Measured properties

PbTe (Fm-3m, NaCl type, transverse, 4.2 K) by measurement -> electron mass 0.022 m_e
GaN (average over directions if wurtzite) by measurement -> electron mass 0.2 m_e
GaAs (band-edge mass, conduction band minimum, 4.2 K) by measurement -> electron mass 0.06649 m_e
GaAs (conductivity) by measurement -> electron mass 0.067 m_e